Values from experiment

compound	magnetic anisotropy constant (experimental) [MJ/m³]
BaFe12O19	0.31
GdCo5 (P6/mmm, CaCu5 type)	4.6
MnAl (P4/mmm, L1_0, 298 K)	1.7
SrFe12O19 (P63/mmc, magnetoplumbite, 298 K)	0.35
Co (P63/mmc, hcp, uniaxial K1)	0.53
CoFe2O4 (spinel, approximate value, 293 K)	0.22
Li0.5Fe2.5O4 (inverse spinel, disordered, 77 K)	-0.0162
Co (Fm-3m, fcc, bulk, cubic fourth-order constant)	-0.12
Sm2Fe17N3 (R-3m, Th2Zn17 type, easy c axis)	8.4
BaZn1.5Fe16.5O27 (W-type hexaferrite, uniaxial constant K1' of hexagonal crystal, 298 K)	0.21
Bi0.4Ca2.6Fe3.6V1.3In0.1O12 (garnet, 293 K)	-0.0001
Co0.81Cr0.19 (P63/mmc, film, hcp, K1, sputtered, 200 nm thick, on Ge/SiO2/Si, 298 K)	0.131
Mn0.5Fe2.5O4 (195 K)	-0.0065
CrBr3 (R-3, K1, 1.5 K)	0.094
Co (hcp, 300 K)	0.53
MnBi (298 K)	1.16
Mn1.4Fe1.6O4 (88 K)	-0.019
Fe0.20Ni0.80 (cubic, 298 K)	-0.002
Fe (cubic, K1, approximate value)	0.05
Co (hexagonal, K1, 298 K)	0.45
Ni2MnGa (10M martensite, easy c axis, nominal composition)	0.145
BaFe12O19 (P63/mmc, magnetoplumbite, 298 K)	0.33
Co0.8Cr0.2 (P63/mmc, hcp, uniaxial perpendicular anisotropy Ku, 293 K)	0.05
Ba3Zn2Fe24O41 (P63/mmc, Z-type hexagonal ferrite (Zn2Z), 298 K)	0.076